Experimental results

## EuFeO3 (Pnma, orthorhombic perovskite, with weak ferromagnetism)
Measured results
magnetic order: antiferromagnetic

## MnGa2S4 (C2/c, alpha, monoclinic)
Measured results
magnetic order: antiferromagnetic

## NdFeO3 (orthorhombic perovskite, G-type order of Fe moments)
Measured results
magnetic order: antiferromagnetic

## Cr (static spin density wave at low temperatures, along [100])
Measured results
magnetic order: antiferromagnetic

## Eu0.97La0.03TiO3 (polycrystal)
Measured results
magnetic order: ferromagnetic

## CrAs (Pnma, MnP type, double helical along c*)
Measured results
magnetic order: antiferromagnetic

## CuBr2(H2O)2
Measured results
magnetic order: antiferromagnetic

## GdBa2Cu3O7 (Gd moments, oxygen-deficient O(7-delta))
Measured results
magnetic order: antiferromagnetic

## FePS3 (zigzag in layer)
Measured results
magnetic order: antiferromagnetic

## Mn3Cr2Ge3O12 (Ia-3d, garnet, Mn and Cr moments antiparallel, net moment)
Measured results
magnetic order: ferrimagnetic

## KV(Cr(CN)6)(H2O)2
Measured results
magnetic order: ferrimagnetic

## NdOs4P12 (filled skutterudite)
Measured results
magnetic order: ferromagnetic

## Fe (Fm-3m, film, fcc, thin film on Cu(001))
Measured results
magnetic order: antiferromagnetic

## FeCl2 (metamagnet, zero field)
Measured results
magnetic order: antiferromagnetic

## La2NiO4
Measured results
magnetic order: antiferromagnetic

## HoNi2Ge2
Measured results
magnetic order: antiferromagnetic

## FeTa2O6 (P42/mnm)
Measured results
magnetic order: antiferromagnetic

## LaMnPO
Measured results
magnetic order: antiferromagnetic

## La2CuO4 (stoichiometric, undoped)
Measured results
magnetic order: antiferromagnetic

## BiFeO3 (film, perovskite, with weak ferromagnetic moment)
Measured results
magnetic order: antiferromagnetic

## Gd2Co17 (R-3m, Th2Zn17 type)
Measured results
magnetic order: ferrimagnetic

## EuSe (zero applied field)
Measured results
magnetic order: antiferromagnetic

## CeS (type II)
Measured results
magnetic order: antiferromagnetic

## CuWO4 (P-1, triclinic)
Measured results
magnetic order: antiferromagnetic